Measured properties

In the laboratory, LaB6 (approximate) shows a work function of 2.7 eV.
In the laboratory, C (film, graphene, three stacked layers, transferred onto Al2O3/Al foil) shows a work function of 4.58 eV.
According to lab measurements, Pt (approximate value) has a work function of 5.6 eV.
In the laboratory, Nb (Im-3m, bcc) shows a work function of 4 eV.